Experimental results

compound	ferroelectric Curie temperature (experimental) [°C]
GeTe (ferroelectricity marked as doubtful)	354
Pb0.91La0.09(Zr0.65Ti0.35)0.9775O3 (ceramic, from permittivity peak at 1 kHz)	86
Ba0.67Sr0.33TiO3 (under 2 kV/cm dc bias)	22
LiNbO3	1200
Cd2(NH4)2(SO4)3 (langbeinite)	-184
LiTaO3 (near-stoichiometric, Li/(Li+Ta) = 0.498, double-crucible Czochralski)	685
PbIn0.14Mg0.1333Nb0.4067Ti0.32O3 (ceramic, textured)	203
Ba0.95Bi0.05Zn0.025Ti0.975O3 (tetragonal-cubic transition)	104
Bi4Ti3O12 (ceramic)	650
Bi0.38Sc0.38Pb0.62Ti0.62O3 (ceramic, rhombohedral perovskite)	440
BaTiO3 (cubic to tetragonal on cooling, top-seeded solution grown)	132
SrTeO3 (upper limit; ferroelectric only above 312 C)	485